Reported measurements

- Al(PO3)3 (P63cm, powder, E-form (cyclononaphosphate)): unit cell (lab-measured) a = 10.94 Å, c = 9.192 Å
- Pd5Al4Ge (P213, B20): unit cell (lab-measured) a = 4.86 Å
- Pr0.5Ca0.5MnO3 (orthorhombic perovskite): unit cell (lab-measured) a = 5.395 Å, b = 5.403 Å
- CdSiAs2 (I-42d, chalcopyrite, 298 K): unit cell (lab-measured) a = 5.884 Å, c = 10.882 Å
- SrSn0.9Fe0.1O3 (powder, GdFeO3-type perovskite, oxygen-deficient): unit cell (lab-measured) a = 5.699 Å, b = 5.694 Å, c = 8.051 Å
- NdPt4Ge12 (filled skutterudite): unit cell (lab-measured) a = 8.607 Å
- NaAl11O17 (beta alumina, nominal formula, Na-rich in practice): unit cell (lab-measured) a = 5.59 Å, c = 22.53 Å
- Al4Si4C7 (21R): unit cell (lab-measured) a = 3.21 Å, c = 55.215 Å
- Na4TiO(PO4)2 (573 K): unit cell (lab-measured) a = 15.647 Å, b = 14.989 Å, c = 7.081 Å
- Nb3Rh (Pm-3n, A15): unit cell (lab-measured) a = 5.12 Å
- Al2Au (Fm-3m, C1 (fluorite or antifluorite type)): unit cell (lab-measured) a = 5.99 Å
- PdO (P42/mmc, tetragonal, 1971 measurement): unit cell (lab-measured) a = 3.043 Å, c = 5.336 Å
- BaO2 (I4/mmm): unit cell (lab-measured) a = 3.807 Å, c = 6.83 Å
- K2In2Sb3 (monoclinic): unit cell (lab-measured) b = 7.544 Å
- AgInTe2 (disordered NaCl, metastable high-pressure phase at 1 bar, 300 K): unit cell (lab-measured) a = 6.02 Å
- Ta34Nb33Hf8Zr14Ti11 (Im-3m, polycrystal, bcc): unit cell (lab-measured) a = 3.36 Å
- FePt (P4/mmm, film, L1_0, face-centred tetragonal cell, annealed): unit cell (lab-measured) a = 3.86 Å, c = 3.75 Å
- NH4VO3: unit cell (lab-measured) b = 11.82 Å
- PdTe2.1 (P-3m1, C6 type (CdI2)): unit cell (lab-measured) a = 4.037 Å, c = 5.128 Å
- CdPdF6 (R-3, LiSbF6 type): unit cell (lab-measured) a = 5.08 Å, c = 14.39 Å
- CoS (NiAs type): unit cell (lab-measured) a = 3.374 Å, c = 5.187 Å
- Al4K12P8: unit cell (lab-measured) a = 8.871 Å, b = 11.879 Å, c = 15.28 Å
- Nd2SnS5 (orthorhombic, La2SnS5 type): unit cell (lab-measured) a = 11.15 Å, b = 7.78 Å, c = 3.93 Å
- Nb3Sn (Pm-3n, Cr3Si type, 75 at.% Nb): unit cell (lab-measured) a = 5.289 Å